When BaF2 (at 546 nm, 293 K) is measured, the refractive index is 1.5.